Q: What formation enthalpy has been measured for As2O3 (cubic, 298.15 K)?
A: -666 kJ/mol.

Task: give the experimental result for CaTl.
Answer: formation enthalpy -142 kJ/mol

Task: give the experimental result for Ba(ClO3)2(H2O) (monoclinic).
Answer: formation enthalpy -1048 kJ/mol

Q: What formation enthalpy has been measured for Be(OH)2 (P212121, β (ε-Zn(OH)2 type), 298.15 K)?
A: -905.84 kJ/mol.

Q: What formation enthalpy has been measured for (NH4)2S2O8 (monoclinic, 298 K)?
A: -1648 kJ/mol.

Task: give the experimental result for Ni(IO3)2 (298 K).
Answer: formation enthalpy -489.1 kJ/mol

Task: give the experimental result for MgF2 (P42/mnm, rutile).
Answer: formation enthalpy -1124 kJ/mol

Task: give the experimental result for Mn2O3 (298 K).
Answer: formation enthalpy -957.3 kJ/mol

Task: give the experimental result for NH4Br (solid, 298 K).
Answer: formation enthalpy -270.8 kJ/mol

Q: What formation enthalpy has been measured for Co(NH3)6I2?
A: -808 kJ/mol.

Q: What formation enthalpy has been measured for TlBr (Pm-3m, CsCl type, 298 K)?
A: -172.3 kJ/mol.

Q: What formation enthalpy has been measured for HfC (fcc)?
A: -205 kJ/mol.

Q: What formation enthalpy has been measured for NaI (298 K)?
A: -290 kJ/mol.

Q: What formation enthalpy has been measured for CdTe?
A: -93 kJ/mol.

Task: give the experimental result for MgCl2(H2O)6 (bischofite, 298 K).
Answer: formation enthalpy -2499 kJ/mol

Q: What formation enthalpy has been measured for Ag2S (monoclinic, 298 K)?
A: -33 kJ/mol.

Q: What formation enthalpy has been measured for KCl (Fm-3m, NaCl type)?
A: -436 kJ/mol.

Task: give the experimental result for CuO (from enthalpy of combustion of the metal).
Answer: formation enthalpy -156.1 kJ/mol

Q: What formation enthalpy has been measured for Ag2Hg3GeSe6 (extrapolated from 152-182 C, 298 K)?
A: -247.8 kJ/mol.

Task: give the experimental result for ThO2.
Answer: formation enthalpy -1227.5 kJ/mol

Q: What formation enthalpy has been measured for CuS (298.15 K)?
A: -52.8 kJ/mol.

Task: give the experimental result for BaO2 (298 K).
Answer: formation enthalpy -642 kJ/mol

Q: What formation enthalpy has been measured for Al2O3 (R-3c, corundum)?
A: -1675 kJ/mol.

Q: What formation enthalpy has been measured for Ba(OH)2(H2O)8 (298 K)?
A: -3345 kJ/mol.

Task: give the experimental result for Ca(BO2)2 (orthorhombic).
Answer: formation enthalpy -2031 kJ/mol

Q: What formation enthalpy has been measured for (NH4)2Zn(SO4)2(H2O)6 (298 K)?
A: -3999 kJ/mol.

Q: What formation enthalpy has been measured for CeN (cubic, 298 K)?
A: -326.4 kJ/mol.

Task: give the experimental result for BaF2.
Answer: formation enthalpy -1197 kJ/mol

Task: give the experimental result for Na3VO4 (298 K).
Answer: formation enthalpy -1757.9 kJ/mol

Task: give the experimental result for Ag2FeSnSe4 (second of two phase regions, 298 K).
Answer: formation enthalpy -252.4 kJ/mol

Q: What formation enthalpy has been measured for NH4NO3 (solid, 298.15 K)?
A: -365.38 kJ/mol.

Q: What formation enthalpy has been measured for Cd(NO3)2(H2O)4 (298 K)?
A: -1649 kJ/mol.